Reported measurements

Ag3SbS3 (P21/c, pyrostilpnite, calculated from unit cell) by measurement -> density 5.98 g/cm³